Values from experiment

Measurements on Bi (second of three resistance-jump transitions, from a high-pressure phase) yield a transition pressure of 2.7 GPa. By experiment, one obtains for Si (Si-VI, to hcp) a transition pressure of 40 GPa. Measurements on ZrW2O8 (P213, α, to orthorhombic γ phase, onset on compression, complete at 0.42 GPa) yield a transition pressure of 0.21 GPa. By experiment, one obtains for GaN (P63mc, wurtzite, to rock-salt, on uploading) a transition pressure of 52.2 GPa. Measurements on Cd3As2 (structural transition, approximate) yield a transition pressure of 4.7 GPa. Measurements on TlI (yellow, distorted NaCl type, to red CsCl structure) yield a transition pressure of 0.47 GPa. By experiment, one obtains for H2O (ice I, to ice III, 251.15 K) a transition pressure of 0.2074 GPa. By experiment, one obtains for PbSe a transition pressure of 4.2482 GPa. Measurements on V (bcc, to rhombohedral, on compression, 298 K) yield a transition pressure of 52 GPa. Measurements on GaP (on increasing pressure, 298 K) yield a transition pressure of 22 GPa. Measurements on CuMoO4 (P-1, α, to triclinic γ-CuMoO4) yield a transition pressure of 0.25 GPa. Measurements on Li (Fm-3m, fcc, approximate; to complex bcc with 16 atoms per cell, via intermediate rhombohedral phase) yield a transition pressure of 39 GPa. By experiment, one obtains for Ti (polycrystal, α, to omega phase, shock loading, high purity, 298 K) a transition pressure of 10.4 GPa. By experiment, one obtains for La (kink in shock Hugoniot, second-order electronic transition, not structural, shock-heated) a transition pressure of 22 GPa. Measurements on Rb (Fm-3m, cF4-Cu type (Rb-II), to oC52 (Rb-III), 298 K) yield a transition pressure of 13 GPa. By experiment, one obtains for NaClO3 (between phases I and II, 443 K) a transition pressure of 1.2749 GPa. Measurements on RbTi2(PO4)3 (R-3c, to R-3 structure, reversible, approximate) yield a transition pressure of 1.7 GPa. Measurements on KCl (Fm-3m, rock-salt, to CsCl structure, typical transformation condition, 293 K) yield a transition pressure of 2 GPa. Measurements on Si (P6/mmm, simple hexagonal (Si V), to Si VI, possibly orthorhombic, on compression, approximate) yield a transition pressure of 37 GPa. By experiment, one obtains for Ca(VO)Si4O10(H2O)4 (cavansite, to amorphous state, irreversible, approximate onset, 298 K) a transition pressure of 15 GPa. By experiment, one obtains for MgSiO3 (ilmenite, to perovskite, 1300 to 1700 K) a transition pressure of 25 GPa. Measurements on Zr(WO4)2 (orthorhombic, to amorphous, irreversible) yield a transition pressure of 2.1 GPa. Measurements on O (δ, to ε phase) yield a transition pressure of 9.9 GPa. By experiment, one obtains for Cs (tetragonal ct(4) (Cs IV), to Cs V, structure uncertain; approximate) a transition pressure of 10 GPa. Measurements on KNbO3 (tetragonal perovskite, to cubic, approximate, 298 K) yield a transition pressure of 9 GPa. Measurements on AgNO3 (III-IV phase boundary, 573 K) yield a transition pressure of 3.65 GPa. Measurements on S (orthorhombic, to S-II (bct type), 298 K) yield a transition pressure of 37.5 GPa. Measurements on Mg (P63/mmc, hcp, to bcc, 300 K) yield a transition pressure of 51 GPa. Measurements on Mg2SiO4 (γ (spinel), decomposes to perovskite + periclase, 1873 K) yield a transition pressure of 23.1 GPa. By experiment, one obtains for CoI2 (isostructural Mott transition to non-magnetic metallic state) a transition pressure of 13 GPa. Measurements on S (powder, orthorhombic, to monoclinic, approximate onset from mode discontinuity) yield a transition pressure of 6 GPa. Measurements on CuGeO3 (orthorhombic (I), to orthorhombic phase II, methanol:ethanol medium) yield a transition pressure of 7 GPa.